Reported measurements

| formula | magnetic order, measured |
|---|---|
| Ca2Mn2O5 | antiferromagnetic |
| HoVO3 (perovskite, canted) | antiferromagnetic |
| Fe2O3 (R-3c, hematite, spin-canted, parasitic ferromagnetism) | antiferromagnetic |
| Ni2MnGa (martensite) | ferromagnetic |
| La1.67Sr0.33NiO4 (charge-ordered stripes) | antiferromagnetic |
| Ru2MnSi (L21) | antiferromagnetic |
| U3Sb4 | ferromagnetic |
| Fe2O3 (R-3c, hematite, bulk, below Morin transition near 260 K; weakly ferromagnetic (canted) above) | antiferromagnetic |
| EuO (NaCl type) | ferromagnetic |
| PbFe12O19 (P63/mmc, magnetoplumbite) | ferrimagnetic |
| UCu2Si2 (I4/mmm, ThCr2Si2 type) | ferromagnetic |
| U2N2S (hexagonal) | antiferromagnetic |